Laboratory data

Researchers measured K2Si4O9(H2O) (orthorhombic) and found that its density is 2.417 g/cm³.